Experiments find that Fe3Si (Fm-3m, BiF3 type, approximate) has a Curie temperature of 800 K. Experiment gives EuS a Curie temperature of 16.3 K. Experiment gives MnAs (P63/mmc, NiAs type, first-order transition to paramagnetic MnP-type, on heating) a Curie temperature of 318 K. Experiment gives Nd0.7Sr0.3MnO3 (film, 18O isotope exchanged) a Curie temperature of 186.4 K. Experiment gives TbAl2 (Fd-3m, C15) a Curie temperature of 114 K. Experiment gives BaFe18O27 (W-type hexaferrite) a Curie temperature of 728 K. Experiments find that NiFeCrO4 (spinel) has a Curie temperature of 690 K. Experiment gives SrRuO3 (perovskite) a Curie temperature of 150 K. Experiments find that Eu2Ba6Al8Si36 (type-I clathrate) has a Curie temperature of 32.8 K. Experiment gives Er2Fe17N2.7 (P63/mmc, Th2Ni17 type) a Curie temperature of 697 K. Experiments find that Ni (commercially pure, 99.5% Ni, annealed) has a Curie temperature of 633 K. Experiment gives Ni0.748Al0.252 (Ni3Al) a Curie temperature of 30 K. Experiments find that YFeNi4 has a Curie temperature of 234 K. Experiments find that La0.65Ba0.3K0.05MnO3 has a Curie temperature of 290 K. Experiment gives EuO (crystals with 7 muB saturation moment) a Curie temperature of 69.4 K. Experiment gives Gd a Curie temperature of 293.2 K. Experiments find that Er0.75Pr0.25 (polycrystal) has a Curie temperature of 34.4 K. Experiments find that La0.60Ba0.40Fe0.08Mn0.92O3 (perovskite, at 0.05 T) has a Curie temperature of 229 K. Experiments find that Ho (ferro- or ferrimagnetic to antiferromagnetic transition on heating) has a Curie temperature of 20 K. Experiment gives Pd2MnSb a Curie temperature of 247 K. Experiments find that Pd0.86Ni0.14 has a Curie temperature of 180 K. Experiments find that Co2MnGe (Fm-3m, L2_1) has a Curie temperature of 905 K. Experiments find that Gd5Ge2Si2 (first-order magnetostructural transition) has a Curie temperature of 276 K. Experiment gives Cu0.56Ni0.44 a Curie temperature of 4.2 K.